Experimental results

Q: What bond length has been measured for Sr2PdO3 (Immm, powder, orthorhombic, distorted K2NiF4 type, shorter of two Pd-O distances, for Pd-O)?
A: 1.985 Å.